Measurements on SiC (ceramic) yield a microindentation hardness of 33.5 GPa.

By experiment, one obtains for WC ((001) face, basal plane) a microindentation hardness of 21 GPa.